Reported measurements

compound	birefringence (lab-measured)
KAlSi2O6 (at 589 nm, leucite, maximum birefringence)	0.002
CaMgSi2O6 (at 589 nm, diopside)	0.029
SnS2 (P-3m1, at 690 nm, CdI2 type)	0.69
CdI2 (at 650 nm, approximate, uniaxial negative)	0.2
ZrSiO4 (I41/amd, zircon, high-type (non-metamict) gem zircon)	0.059
Cs2Co(SeO4)2(H2O)6 (at 589 nm, monoclinic Tutton's salt)	0.0099
CsLiBe2Al2Si6O18 (at 589 nm, pezzottaite)	0.009
CaC2 (orthorhombic)	0.05
Cu6(Si6O18)(H2O)6 (at 589 nm, dioptase)	0.05
HgS (cinnabar)	0.35
Be3Al2Si6O18 (at 589 nm, beryl, golden variety)	0.005
(NH4)2Fe(SO4)2(H2O)6 (at 589 nm, monoclinic Tutton's salt)	0.0119
PbFe2(AsO4)2(OH)2 (at 589 nm, carminite)	0.01
Be3Al2Si6O18 (at 589 nm, beryl, uniaxial negative)	0.006
Mg3Si2O5(OH)4 (at 589 nm, serpentine)	0.013
MgAl3BSiO9 (at 589 nm, grandidierite)	0.033
BeMg3Al8O16 (taaffeite, natural gem)	0.004
GaSe (hexagonal, P-6m2, approximate)	0.34
CaSO4(H2O)2 (at 589 nm, gypsum)	0.009
CaMgSi2O6 (at 589 nm, diopside, maximum birefringence)	0.029
KFe3(OH)6(SO4)2 (at 589 nm, jarosite)	0.105
Al6(BO3)5F3 (at 589 nm, jeremejevite)	0.008
PbCO3 (at 589 nm, cerussite)	0.275
K2Ca2Mg(SO4)4(H2O)2 (at 589 nm, polyhalite)	0.02
SiO2 (at 589 nm, chalcedony)	0.011
KBe2BO3F2 (R32, at 1064 nm)	0.08
BeAlSiO4(OH) (at 589 nm, euclase)	0.02
CaCO3 (calcite)	0.17
NaCa2Mg4Al3Si6O22(OH)2 (at 589 nm, pargasite)	0.02
CaMgSi2O6 (at 589 nm, diopside)	0.03
AlPO4(H2O)2 (at 589 nm, variscite)	0.03
ZrSiO4 (at 589 nm, zircon)	0.06